Another example is CdAl₂S₄, with a band gap of around 4.2 eV. Mo₂Ti₂AlC₃ is a metal (E_g = 0 eV). MoAl₂ has no band gap: it is a metal. CuAlGaO₄ is a semiconductor. Its band gap is about 1.87 eV.